| formula | unit cell, experimental |
|---|---|
| NdV2Al20 (Fd-3m, CeCr2Al20 type) | a = 14.57 Å |
| Li2SO4 | a = 8.24 Å, b = 4.95 Å, c = 8.47 Å |
| Am (P63/mmc, dhcp, 298 K) | a = 3.47 Å, c = 11.24 Å |
| Lu2C3 (I-43d, Pu2C3 type, prepared at 70 kbar, 1300 C) | a = 8.04 Å |
| Cs2Ti(S2O7)3 (P-3, 153 K) | a = 17.27 Å, c = 11.31 Å |
| LiTa3O8 (powder, M) | a = 9.41 Å, b = 11.52 Å, c = 5.05 Å |
| YCo4B (P6/mmm, CeCo4B type, 298 K) | c = 6.89 Å |
| Fe4N (γ' antiperovskite) | a = 3.8 Å |
| Li2B4O7 | a = 9.47 Å, c = 10.28 Å |
| Bi2Se2Te (R-3m, tetradymite-type) | a = 4.18 Å, c = 29.14 Å |
| Ir3Th7 (P63mc, D10_2) | a = 10.06 Å, c = 6.29 Å |
| LiHo(SO4)2 (P42/mnm, powder, tetragonal) | a = 7.58 Å, c = 5.49 Å |
| Ca3Si2O4N2 (cubic) | a = 15.07 Å |
| BaSiN2 (orthorhombic) | a = 5.58 Å, b = 7.54 Å, c = 11.34 Å |
| TaC0.984 (γ, 296 K) | a = 4.45 Å |
| IrAsS (pyrite type, 298 K) | a = 5.79 Å |
| NiAs (P63/mmc, nickeline) | a = 3.62 Å, c = 5.03 Å |
| ZnCsPO4 (intermediate-temperature form, NH4LiSO4-type framework) | a = 9.25 Å, b = 5.47 Å, c = 9.36 Å |
| MgNH4(PO3)3 (orthorhombic) | a = 5.16 Å, b = 11.98 Å, c = 12.95 Å |
| LuFe10V2 (I4/mmm, ThMn12 type) | a = 8.45 Å, c = 4.76 Å |
| Te (selenium type) | a = 4.44 Å, c = 5.91 Å |
| HAlO2 (diaspore) | a = 4.4 Å, b = 9.39 Å, c = 2.84 Å |
| NaVOPO4 (α, monoclinic) | a = 6.52 Å, b = 8.45 Å, c = 7.12 Å |
| Tl0.7Sr2Pr0.3CuO5 | a = 3.73 Å, c = 8.95 Å |
| Cu3(MoO4)2(OH)2 (lindgrenite) | a = 5.39 Å, b = 14.02 Å, c = 5.61 Å |
| TiN0.45 (Fm-3m, B1) | a = 4.22 Å |
| Ba19In9N9 (monoclinic) | a = 57.33 Å, b = 7.91 Å, c = 10.2 Å |
| MoS2Eu0.78(NH3)1.7 | a = 3.2 Å |
| NaY9(SiO4)6O2 (P63/m, apatite, 100 K) | a = 9.33 Å, c = 6.76 Å |
| La2SrCu2O6 (tetragonal) | c = 19.94 Å |
| VN0.71 (Fm-3m, B1 (rock-salt)) | a = 4.07 Å |
| V17Ge31 (V17Ge31 type) | a = 5.9 Å, c = 83.67 Å |